Measured properties

Q: What thermal conductivity has been measured for Sr0.92La0.08TiO3 (polycrystal, 773 K)?
A: 2 W/(m K).

Q: What thermal conductivity has been measured for Ta (298 K)?
A: 57.1 W/(m K).

Q: What thermal conductivity has been measured for Ag0.497Pd0.503?
A: 33 W/(m K).

Q: What thermal conductivity has been measured for Mg (473 K)?
A: 162.82 W/(m K).

Task: give the experimental result for Tc (hexagonal).
Answer: thermal conductivity 51 W/(m K)

Task: give the experimental result for Te (300 K).
Answer: thermal conductivity 1.7 W/(m K)

Q: What thermal conductivity has been measured for SiC (whisker)?
A: 100 W/(m K).

Task: give the experimental result for ZrO2 (cubic, stabilised with CaO, 773 K).
Answer: thermal conductivity 2.1 W/(m K)

Q: What thermal conductivity has been measured for Mg (473 K)?
A: 152 W/(m K).

Q: What thermal conductivity has been measured for Cu13.5Sb4S12Se (I-43m, tetrahedrite, total, p-type, nominal composition, 720 K)?
A: 0.8 W/(m K).

Task: give the experimental result for Hg (solid, 229 K).
Answer: thermal conductivity 27.8 W/(m K)

Q: What thermal conductivity has been measured for MgO (ceramic, brick, density 3.50 g/cm3, not fully dense, 1473 K)?
A: 5.234 W/(m K).

Task: give the experimental result for Sb2Te3 (doped thermoelectric material).
Answer: thermal conductivity 4.7 W/(m K)

Q: What thermal conductivity has been measured for Mg2SiO4 (Pnma, ceramic, forsterite, 773 K)?
A: 3.2 W/(m K).

Q: What thermal conductivity has been measured for Ca0.85Pr0.15MnO2.98 (1100 K)?
A: 1.5 W/(m K).

Task: give the experimental result for Bi0.52Sb1.48Te3 (polycrystal, lattice part, p-type, doped with 0.01 wt% Pb, sintered and pressed, 298 K).
Answer: thermal conductivity 0.876 W/(m K)

Task: give the experimental result for Hg (solid, along c, 196 K).
Answer: thermal conductivity 33.9 W/(m K)

Q: What thermal conductivity has been measured for Al (fcc, commercial-purity aluminium (1xxx series), 298 K)?
A: 221.9 W/(m K).

Q: What thermal conductivity has been measured for Mo (273 K)?
A: 135 W/(m K).

Task: give the experimental result for TiN (373 K).
Answer: thermal conductivity 21 W/(m K)

Q: What thermal conductivity has been measured for AlF3 (film, cross-plane, 0.194-0.544 um film on sapphire)?
A: 0.31 W/(m K).

Task: give the experimental result for SiO2 (amorphous, film, sputtered, 580 nm thick, 2220 kg/m3, 300 K).
Answer: thermal conductivity 0.95 W/(m K)

Q: What thermal conductivity has been measured for Tl0.1Co4Sb12 (filled skutterudite, 298 K)?
A: 4 W/(m K).

Task: give the experimental result for Ni (polycrystal, commercial purity).
Answer: thermal conductivity 91 W/(m K)

Task: give the experimental result for C (Fd-3m, diamond, type Ib synthetic crystal, 1-100 ppm N).
Answer: thermal conductivity 2000 W/(m K)

Q: What thermal conductivity has been measured for Sn (400 K)?
A: 62 W/(m K).

Q: What thermal conductivity has been measured for BeO (ceramic, 99.5% beryllia, 298 K)?
A: 250 W/(m K).

Q: What thermal conductivity has been measured for SiO2 (amorphous, vitreous, typical value, 298 K)?
A: 1.6 W/(m K).

Q: What thermal conductivity has been measured for SiC (ceramic, pressureless sintered)?
A: 91.94 W/(m K).

Q: What thermal conductivity has been measured for Mg2Sn0.8Ge0.2 (polycrystal, lattice part, Sb-doped n-type, 298 K)?
A: 2.35 W/(m K).

Task: give the experimental result for Sr0.52Ba0.48Nb2O6 (along c, 300 K).
Answer: thermal conductivity 1.66 W/(m K)

Q: What thermal conductivity has been measured for Dy3Al5O12 (garnet, 300 K)?
A: 6.1 W/(m K).